Measured properties

When Fe2(SO4)3(H2O)6 (at 589 nm, greatest principal value) is measured, the refractive index is 1.7.